Experimental results

| formula | magnetic order, lab-measured |
|---|---|
| UAs0.75S0.25 (in fields below 3 kOe) | antiferromagnetic |
| YTiO3 | ferromagnetic |
| YNiO3 (low-temperature insulating phase) | antiferromagnetic |
| Fe2TeO6 (P42/mnm, trirutile) | antiferromagnetic |
| PrB6 | antiferromagnetic |
| TmMn2Ge2 | antiferromagnetic |
| La0.5Ca0.5MnO3 (CE type, charge ordered, low-temperature state) | antiferromagnetic |
| Gd2PdGe3 (AlB2-derived hexagonal) | antiferromagnetic |